Laboratory data

formula & method & effective paramagnetic moment [μB] \\
\hline
Ni3B2O6 (Pnnm, orthorhombic, for Ni) & experiment & 3.07 \\
CrBr2(NH3)2 (for Cr, 90 K) & experiment & 4.09 \\
MnSe (cubic, for Mn) & experiment & 5.67 \\
BiMnO3 (for Mn) & experiment & 4.91 \\
Er2Co7B3 (for Co) & experiment & 2.42 \\
GdAl3 (for Gd) & experiment & 8.29 \\
Sr2CoSbO6 (ordered double perovskite, approximate, almost no oxygen deficiency, for Co) & experiment & 5 \\
(NH4)2CrBr4 (approximate, room-temperature value, not Curie-Weiss fit, for Cr, 295 K) & experiment & 4.2 \\
PdF2 (P42/mnm, rutile, approximate, above 250 K, for Pd) & experiment & 3 \\
MnSe (α, from corrected Curie constant, for Mn) & experiment & 5.62 \\
TbCo2Ge2 (for Tb) & experiment & 10.3 \\
Al65Cu20Fe15 (icosahedral quasicrystal, rapidly quenched, from low-temperature Curie-like behaviour, for Fe) & experiment & 0.32 \\
TlCoF3 (for Co, 298 K) & experiment & 4.49 \\
DyFe4P12 (Im-3, filled skutterudite, per formula unit, one rare-earth atom, for Dy) & experiment & 10.7 \\
KCuCl3 (P21/c, for Cu, 298 K) & experiment & 1.98 \\
Yb2O3 (for Yb, 300 K) & experiment & 4.3 \\